YAlO3 (Pnma, perovskite, Ce-doped) | lab-measured | melting point 1880 °C
CrB (orthorhombic) | lab-measured | melting point 2050 °C